Measured properties

composition, source, Schottky defect formation energy [eV]
PbBr2, measured, 1.8
LiF (per vacancy pair), measured, 2.7
LiF, measured, 2.2
KCl (from doped material), measured, 2.5